Reported measurements

Q: What heat capacity has been measured for SiO2 (alpha-quartz, 273 K)?
A: 42 J/(mol K).

Q: What heat capacity has been measured for MgO (Fm-3m, periclase, 298 K)?
A: 37 J/(mol K).

Q: What heat capacity has been measured for Si (amorphous, 300 K)?
A: 21 J/(mol K).

Q: What heat capacity has been measured for Ca6Si6O17(OH)2 (298 K)?
A: 548 J/(mol K).

Q: What heat capacity has been measured for Ru (black form, 273 to 373 K)?
A: 26 J/(mol K).

Q: What heat capacity has been measured for FeCO3 (R-3c, siderite, 298 K)?
A: 82 J/(mol K).

Task: give the experimental result for KCl (Fm-3m).
Answer: heat capacity 52 J/(mol K)

Q: What heat capacity has been measured for Au (listed as c_v, 293 K)?
A: 25 J/(mol K).

Task: give the experimental result for Mn (complex bcc, 293 K).
Answer: heat capacity 26 J/(mol K)

Task: give the experimental result for HgS (298 K).
Answer: heat capacity 50 J/(mol K)

Q: What heat capacity has been measured for Cu2GeSe3 (tetragonal, 300 K)?
A: 148 J/(mol K).

Task: give the experimental result for K (298.15 K).
Answer: heat capacity 29 J/(mol K)

Task: give the experimental result for ZnS (F-43m, sphalerite, 298 K).
Answer: heat capacity 45 J/(mol K)

Task: give the experimental result for Cu0.706Zn0.294 (300 K).
Answer: heat capacity 24 J/(mol K)

Task: give the experimental result for H2O (ice, 268 K).
Answer: heat capacity 38 J/(mol K)

Q: What heat capacity has been measured for Pd (Fm-3m, fcc, 293 K)?
A: 26 J/(mol K).

Task: give the experimental result for Tc (298 K).
Answer: heat capacity 24 J/(mol K)

Q: What heat capacity has been measured for HgTe (F-43m, coloradoite, 298 K)?
A: 55 J/(mol K).

Task: give the experimental result for Al (mean over temperature range, 273 to 373 K).
Answer: heat capacity 25 J/(mol K)

Q: What heat capacity has been measured for CuFe2O4 (298 K)?
A: 149 J/(mol K).

Q: What heat capacity has been measured for CeO2 (298 K)?
A: 63 J/(mol K).

Task: give the experimental result for CoCl2 (298 K).
Answer: heat capacity 78 J/(mol K)

Task: give the experimental result for SiC (hexagonal type II, 298.15 K).
Answer: heat capacity 27 J/(mol K)

Q: What heat capacity has been measured for Rb (293 K)?
A: 30 J/(mol K).

Task: give the experimental result for OsP2 (orthorhombic, 298 K).
Answer: heat capacity 71 J/(mol K)

Task: give the experimental result for PbS (galena, 298.15 K).
Answer: heat capacity 49 J/(mol K)

Q: What heat capacity has been measured for Be (P63/mmc, hcp, 293 K)?
A: 17 J/(mol K).

Q: What heat capacity has been measured for AlN (P63mc)?
A: 33 J/(mol K).

Q: What heat capacity has been measured for CeNi2 (298.15 K)?
A: 82 J/(mol K).

Q: What heat capacity has been measured for Fe (mean, ingot iron, 99.9+%, 273 to 373 K)?
A: 25 J/(mol K).

Task: give the experimental result for Zn (hcp, 298 K).
Answer: heat capacity 25 J/(mol K)

Task: give the experimental result for MoS2.
Answer: heat capacity 64 J/(mol K)